When NaMgF3 (orthorhombic perovskite) is measured, the unit cell is a = 5.363 Å, b = 7.676 Å, c = 5.503 Å.
When Sm (P63/mmc, β, hcp (Mg type), hcp phase stabilised by impurities, 723 K) is measured, the unit cell is a = 3.663 Å, c = 5.845 Å.
Researchers measured Mg3B7O12.65S0.85 (F-43c, powder, cubic boracite type) and found that its unit cell is a = 12.097 Å.
When Ca4MgB12As2O28(H2O)18 (teruggite) is measured, the unit cell is c = 6.255 Å.
When TiH1.85 (γ (fcc), 298 K) is measured, the unit cell is a = 4.416 Å.
When YbAlZn11O14 (R-3m, (1,11)-type) is measured, the unit cell is a = 3.273 Å, c = 102.6 Å.
When Ni2MnGa (Fm-3m, L2_1) is measured, the unit cell is a = 5.805 Å.
When HfH2 (tetragonal, axes of the face-centred tetragonal cell) is measured, the unit cell is a = 4.911 Å, c = 4.405 Å.
When Hf6Ni16Ge7 (Fm-3m, Mg6Cu16Si7 type) is measured, the unit cell is a = 11.606 Å.
Researchers measured La4SnAl7 (P6/mmm, AlB2 type) and found that its unit cell is a = 4.474 Å, c = 4.397 Å.
When GdFe9Ti2 (CeMn6Ni5 type) is measured, the unit cell is a = 8.238 Å, c = 4.821 Å.
Researchers measured SrZn5 (P6/mmm, D2d) and found that its unit cell is a = 5.549 Å, c = 4.283 Å.
When RbHSeO4 (III, 358.48 K) is measured, the unit cell is a = 19.423 Å, b = 4.626 Å, c = 7.595 Å.
Researchers measured Cu9S5 (digenite, cubic) and found that its unit cell is a = 27.85 Å.
When YRe2 (P63/mmc, MgZn2 type (C14)) is measured, the unit cell is a = 5.396 Å, c = 8.819 Å.
Researchers measured Sr9In(PO4)7 (rhombohedral, high-temperature modification, hexagonal setting, 823 K) and found that its unit cell is a = 10.686 Å, c = 19.926 Å.
Researchers measured Sm2Si2O7 (powder, orthorhombic P212121) and found that its unit cell is a = 5.384 Å, b = 12.85 Å.
When La2O2S (P-3m1, powder, hexagonal) is measured, the unit cell is a = 4.052 Å, c = 6.946 Å.
When Zn12(UO2)Ca(CO3)3(OH)22(H2O)4 (znucalite) is measured, the unit cell is a = 12.692 Å, b = 25.096 Å, c = 11.685 Å.
Researchers measured HoH0.20 (900 K) and found that its unit cell is a = 3.618 Å, c = 5.722 Å.
When LiHoO2 (powder, monoclinic) is measured, the unit cell is a = 6.14 Å, b = 6.19 Å, c = 6.23 Å.
When NbSn2 is measured, the unit cell is a = 9.852 Å, b = 5.645 Å, c = 19.126 Å.
When B6O (R-3m, powder, B4C type, hexagonal axes) is measured, the unit cell is a = 5.37 Å, c = 12.31 Å.
Researchers measured Y3Al5O12 (Ia-3d, garnet, Nd-doped laser crystal) and found that its unit cell is a = 12.01 Å.
When KNO3 (aragonite) is measured, the unit cell is a = 6.45 Å, b = 5.43 Å, c = 9.17 Å.
When Cs2AgBi(NO2)6 (cubic) is measured, the unit cell is a = 11.19 Å.
Researchers measured Pt (Fm-3m, fcc) and found that its unit cell is a = 3.922 Å.
When Zn(NH3)2(NH2)Br (P21/n setting, 100 K) is measured, the unit cell is a = 7.606 Å, b = 5.977 Å, c = 12.572 Å.
When ErMn2Ge2 (I4/mmm, CeAl2Ga2 type) is measured, the unit cell is a = 3.977 Å, c = 10.845 Å.
When Na2Al2Si3O10 (dehydrated natrolite, monoclinic, natrolite dehydrated at 300 C, unique axis c) is measured, the unit cell is a = 16.34 Å, b = 17.09 Å.
Researchers measured La0.5Tb1.5PbSi2S8 (trigonal) and found that its unit cell is a = 8.901 Å, c = 26.296 Å.
When MnZrF6 (Fm-3m, powder, cubic, ordered ReO3 type) is measured, the unit cell is a = 8.162 Å.